[experimental] MgO (film, 1s, at interface with NiFe, for O, 298 K): core-level binding energy = 531.2 eV
[experimental] CsI (3d3/2, for Cs): core-level binding energy = 740.1 eV
[experimental] FeS2 (Pa-3, pyrite, 2p3/2, for S): core-level binding energy = 162.3 eV
[experimental] K2Ni(CN)4 (2s, for Ni): core-level binding energy = 1009 eV
[experimental] Gd (3s, for Gd): core-level binding energy = 1881 eV
[experimental] SrO (3d5/2, oxide grown on metal, for Sr): core-level binding energy = 132.1 eV
[experimental] Si (film, 2p, approximate, strained Si on relaxed SiGe, under oxynitride after Ar ion etching, for Si): core-level binding energy = 98.8 eV
[experimental] Ba0.9Ca0.1Mn0.7Cu0.3O3 (O 1s, lattice oxygen component, nominal composition, for O): core-level binding energy = 528.9 eV
[experimental] Ti (α, 2p3/2, oxide layer removed, for Ti): core-level binding energy = 453.8 eV
[experimental] SiO2 (amorphous, film, 1s, slightly oxygen-deficient APCVD film, referenced to C 1s at 284.8 eV, for O): core-level binding energy = 533 eV
[experimental] TiO2 (2p3/2, for Ti): core-level binding energy = 458.5 eV
[experimental] LiSO2F (film, 2p doublet, upper line, component of mixed surface layer on Li, LiAsF6 electrolyte, for S): core-level binding energy = 171.6 eV
[experimental] Sr (4p1/2, for Sr): core-level binding energy = 21.6 eV
[experimental] Cr2O3 (2p3/2, thermally grown oxide, for Cr): core-level binding energy = 576.8 eV
[experimental] HfO2 (amorphous, film, 4f5/2, C 1s at 284.8 eV, for Hf): core-level binding energy = 19.1 eV
[experimental] MoS2 (powder, 2p1/2, for S): core-level binding energy = 162.9 eV
[experimental] CoO (Co 2p3/2, for Co): core-level binding energy = 779.6 eV
[experimental] Yb2Hf2O7 (4f, ionization energy from vacuum level, higher-energy peak, for Yb): core-level binding energy = 18.7 eV
[experimental] SnO2 (film, 3d3/2, nanocrystalline sol-gel film, for Sn): core-level binding energy = 495.56 eV
[experimental] Ba0.9Mg0.1Mn0.7Cu0.3O3 (Cu 2p3/2, deconvoluted Cu(II) weak-interaction component, nominal composition, for Cu): core-level binding energy = 935 eV
[experimental] SrO (Sr 4p, for Sr): core-level binding energy = 20 eV
[experimental] H0.5(Li(H2O)4)2.5(Ni(H2O)4)0.5Ce(H2O)3(CeMo12O42)(H2O)3 (3d, Ce4+, lower-energy peak, for Ce): core-level binding energy = 886.7 eV
[experimental] GdFeO3 (powder, orthorhombic perovskite, 1s, lattice oxygen, for O): core-level binding energy = 528.8 eV
[experimental] Si (L3 (2p3/2) level, relative to Fermi level, for Si): core-level binding energy = 99 eV